Reported measurements

composition & method & refractive index \\
\hline
SiC (at 589.5 nm, 15R, in the basal plane, 300 K) & experiment & 2.6467 \\
CaFeSi2O6 (C2/c, at 535 nm, hedenbergite, natural crystal from Tunaberg, least principal value) & experiment & 1.7359 \\